Values from experiment

Researchers measured V3In and found that its superconducting temperature is 15 K.
When Cu2Mo6Se8 (PbMo6S8 type) is measured, the superconducting temperature is 5.9 K.
Researchers measured Ti (critically selected value from several sources) and found that its superconducting temperature is 0.36 K.
When Ag7O8F (clathrate) is measured, the superconducting temperature is 0.3 K.
Researchers measured Tc (amorphous) and found that its superconducting temperature is 8 K.
When YBa2Cu3O7 (maximum reported value) is measured, the superconducting temperature is 92 K.
When Bi1.7Pb0.3Sr2Ca2Cu3O10 is measured, the superconducting temperature is 105.9 K.
When Bi2Sr2Ca2Cu3O10 (ceramic, bulk) is measured, the superconducting temperature is 110 K.
When PtV2.5 is measured, the superconducting temperature is 1.36 K.
When Mo0.105Re0.105Ru0.527Rh0.105Ti0.158 (P63/mmc, hcp) is measured, the superconducting temperature is 2.2 K.
Researchers measured Cu2Mo6S8 (Chevrel) and found that its superconducting temperature is 10.7 K.
When YBa2Cu3O7 (Y-123, approximate; slightly oxygen-deficient (O7-delta)) is measured, the superconducting temperature is 90 K.
When HgBa2CuO4.101 is measured, the superconducting temperature is 93.4 K.
Researchers measured RuSr2GdCu2O8 (1212 triple perovskite) and found that its superconducting temperature is 50 K.
Researchers measured Ta and found that its superconducting temperature is 4.5 K.
When HgBa2Ca2Cu3O8 (powder, Hg-1223, onset, after oxygen anneal) is measured, the superconducting temperature is 133 K.
When Nb3Al0.6As0.4 (Pm-3n, A15) is measured, the superconducting temperature is 19.2 K.
Researchers measured LaN (Fm-3m, NaCl type) and found that its superconducting temperature is 1.35 K.
When YBa2Cu2.87Al0.13O7 (nominal O7, oxygen content not determined) is measured, the superconducting temperature is 45 K.
When In0.90Tl0.10 is measured, the superconducting temperature is 3.28 K.
When Tl (P63/mmc, α, A3) is measured, the superconducting temperature is 2.36 K.
When Ir (nominal value) is measured, the superconducting temperature is 0.098 K.
When Sr0.17Bi2Se3 (zero resistance, zero field, annealed sample) is measured, the superconducting temperature is 2.6 K.
Researchers measured Mo6S8Sc (hR15 (Mo6PbS8)) and found that its superconducting temperature is 3.6 K.
Researchers measured LaFe4P12 (body-centered cubic) and found that its superconducting temperature is 4 K.
Researchers measured Y2Ba4Cu7O15 and found that its superconducting temperature is 93 K.
Researchers measured PuRhGa5 (P4/mmm, HoCoGa5 type) and found that its superconducting temperature is 9 K.
Researchers measured Nd1.85Ce0.15CuO4 (T' structure, n-type) and found that its superconducting temperature is 24 K.
When Tl0.5Pb0.5Sr2Ca2Cu3O9 (Tl-1223, nominal; listed as Tl0.58Pb0.38Sr1.9Ca2.1Cu3O9) is measured, the superconducting temperature is 124 K.
Researchers measured HgBa2CaCu2O6.21 (Hg-1212, tetragonal, optimum oxygen doping) and found that its superconducting temperature is 126 K.
When TlBa2CaCu2O7 (over-doped, nominal oxygen content) is measured, the superconducting temperature is 80 K.
When Sr4Sc2O6Fe2P2 (42622 type) is measured, the superconducting temperature is 17 K.